Experimental results

[experimental] KCl (sylvite, 298 K): formation enthalpy = -436.7 kJ/mol
[experimental] NaO2 (disordered pyrite, 298 K): formation enthalpy = -259 kJ/mol
[experimental] MgCl2(H2O)2 (298 K): formation enthalpy = -1279.1 kJ/mol
[experimental] Hg2SO4 (monoclinic, 298 K): formation enthalpy = -743.1 kJ/mol
[experimental] PtBr4 (298 K): formation enthalpy = -135.1 kJ/mol
[experimental] CrI2 (Cmcm, 298.15 K): formation enthalpy = -156.9 kJ/mol
[experimental] Ag2S (α orthorhombic, 298.15 K): formation enthalpy = -32.59 kJ/mol
[experimental] ZnCO3 (trigonal): formation enthalpy = -816 kJ/mol